formula, source, density [g/cm³]
"Cu2GeS3 (tetragonal, X-ray density)", measured, 4.4
"Ru (P63/mmc, hcp, from unit cell)", measured, 12
AuCN (298 K), measured, 7.1
MnP, measured, 5.7
"LiIO3 (hexagonal, X-ray density, 298 K)", measured, 4.5
"Na2S (Fm-3m, fluorite)", measured, 1.9
"InSb (F-43m, zinc blende, solid at melting point, 808 K)", measured, 5.7
SiC (discontinuous crystalline fibre), measured, 3.2
"Li (bcc, 293 K)", measured, 0.54
"Gd2O2S (ceramic, Tb-doped scintillator)", measured, 7.3
Fe2(SO4)3(H2O)9 (coquimbite), measured, 2.1
"NH4Cl (Pm-3m, sal-ammoniac)", measured, 1.5
Ni (fcc), measured, 8.8
"SiO2 (quartz, coloured by Fe or Al impurity)", measured, 2.7
"SiC (whiskers, 0.1-1 um diameter)", measured, 3.2
NbCl5, measured, 2.8
"CsAuO (I-4, tetragonal, KAgO type, directly measured density)", measured, 7.3
Cs, measured, 1.9
In (298 K), measured, 7.3
ZnAl2(PO4)2(OH)2(H2O)3 (kleemanite), measured, 2.8
"Cs (bcc, 298 K)", measured, 1.9
Ce (298 K), measured, 6.9
"ZnS (P63mc, wurtzite, synthetic)", measured, 4.1
"Ti0.615V0.385 (Im-3m, β (bcc))", measured, 5
N2H5NO3 (solid), measured, 1.6
"Ca2B6O11(H2O)5 (colemanite, specific gravity)", measured, 2.4
"Ce (Fm-3m, β (fcc))", measured, 6.8
"VO1.02 (Fm-3m, NaCl type, 28.9% total lattice vacancies)", measured, 5.6
"Na2Sr3Zr(CO3)6(H2O)3 (P1, weloganite)", measured, 3.2
"Ta2Si (I4/mcm, C16)", measured, 14
"ThIn3 (Pm-3m, powder, L12, 298 K)", measured, 9.2
"NdGaO3 (perovskite, from unit-cell volume)", measured, 7.6